Reported measurements

When Sr0.25Pb1.75GeSe4 is measured, the optical gap is 1.48 eV. When SnO2 (film, laser photodeposited at room temperature) is measured, the optical gap is 3.2 eV. Researchers measured TiO2 (P42/mnm, rutile, nanowire array, about 100 nm diameter, UV-visible absorption, 298 K) and found that its optical gap is 3.12 eV. Researchers measured Cu2Mg0.6Zn0.4SnS4 (film, direct allowed, Tauc plot) and found that its optical gap is 1.29 eV. When LiBi4Ta3O14 is measured, the optical gap is 3.5 eV. Researchers measured Cr2O3 (film, Ni-doped, pulsed laser deposited) and found that its optical gap is 3.49 eV. Researchers measured TiO2 (I41/amd, anatase, stated as direct gap) and found that its optical gap is 3.2 eV. Researchers measured BaIrO3 (C2/m, 9R, approximate, gap opening below the 180 K magnetic transition) and found that its optical gap is 0.15 eV.